Laboratory data

- CdTe (cubic crystals): melting point (measured) 1090 °C
- Sn (β (white tin, tetragonal)): melting point (measured) 232 °C
- VN (Fm-3m, rock salt (B1), melts with decomposition): melting point (measured) 2050 °C
- Na2CdCl4: melting point (measured) 425 °C
- PaBr5: melting point (measured) 310 °C
- Hf: melting point (measured) 2200 °C
- LiNbO3: melting point (measured) 1280 °C
- S2F2: melting point (measured) -133 °C
- Rb2UCl6 (α): melting point (measured) 674 °C
- NiGe: melting point (measured) 860 °C
- Cr3B2 (tetragonal): melting point (measured) 1960 °C
- NaK3Sn3Se8 (tetragonal, approximate): melting point (measured) 468 °C
- TeBr2I2: melting point (measured) 325 °C
- HfCl4 (above the sublimation point of 317 C): melting point (measured) 432 °C
- CaB2O4 (congruent): melting point (measured) 1150 °C
- CaCl2(H2O)6 (semi-congruent): melting point (measured) 28 °C
- Mg3Bi2: melting point (measured) 821 °C
- CeCl3(H2O)7: melting point (measured) 103 °C
- BaO: melting point (measured) 2020 °C
- AgBiS2 (Fm-3m, α, cubic, congruent): melting point (measured) 801 °C
- MgF2 (sellaite): melting point (measured) 1270 °C
- Cu2HgGeTe4 (congruent): melting point (measured) 520 °C
- Mo0.666W0.334: melting point (measured) 2850 °C
- Pb6Sb10S21 (robinsonite, incongruent, to Pb3Sb4S9 and melt): melting point (measured) 582 °C
- RhF6 (cubic): melting point (measured) 70 °C
- UCu5: melting point (measured) 1050 °C
- KH2AsO4 (I-42d, tetragonal): melting point (measured) 288 °C
- N3P3Cl3Br3: melting point (measured) 143 °C
- Se (hexagonal (grey)): melting point (measured) 217 °C
- (PNBr2)3 (orthorhombic): melting point (measured) 190 °C
- KSn2Br5: melting point (measured) 272 °C
- Sr0.7Nd0.3Al0.35Ta0.35Ga0.3O3 (cubic perovskite): melting point (measured) 1770 °C